Experimental results

Q: What density has been measured for SiO2 (alpha-quartz, theoretical, from X-ray diffraction, 298 K)?
A: 2.648 g/cm³.

Task: give the experimental result for CoCl2(H2O)6 (298 K).
Answer: density 1.924 g/cm³

Q: What density has been measured for Bi2S3 (Pnma, orthorhombic)?
A: 6.81 g/cm³.

Q: What density has been measured for RhF6 (cubic)?
A: 3.13 g/cm³.

Task: give the experimental result for ZnAl2O4 (Fd-3m, gahnite).
Answer: density 4.55 g/cm³

Q: What density has been measured for Ca2Mg11(CO3)9(HCO3)4(OH)4(H2O)6 (sergeevite)?
A: 2.64 g/cm³.

Q: What density has been measured for PbMoO4 (wulfenite)?
A: 6.8 g/cm³.

Q: What density has been measured for MnFe2O4 (jacobsite)?
A: 4.99 g/cm³.